Experimental results

| composition | reflectance [%], experimental |
|---|---|
| Ag (at 546 nm, native silver) | 94 |
| Ir (at 10000 nm, polished, near-normal incidence) | 96 |
| Hg3(CO3)(OH)(H2O)2 (Pbca, at 650 nm, peterbaylissite, R2, higher of two polarised values, in air) | 11 |
| CdTe (at 68800 nm, reststrahlen peak maximum, 298 K) | 77 |